PbCrO4 (monoclinic) | lab-measured | standard entropy 169 J/(mol K)
AsI3 (298 K) | lab-measured | standard entropy 213 J/(mol K)
U3O7 (β, 298.15 K) | lab-measured | standard entropy 250.5 J/(mol K)
SiC (α, 298 K) | lab-measured | standard entropy 16.45 J/(mol K)
UN1.01 (298 K) | lab-measured | standard entropy 62.22 J/(mol K)
Hf (298 K) | lab-measured | standard entropy 43.58 J/(mol K)
Th (fcc, marked uncertain, 298 K) | lab-measured | standard entropy 53.4 J/(mol K)
CuP2 (P21/c, 298.15 K) | lab-measured | standard entropy 81.6 J/(mol K)